Reported measurements

- LiBr: Schottky defect formation energy (measured) 180 kJ/mol
- NaCl (rocksalt): Schottky defect formation energy (measured) 222 kJ/mol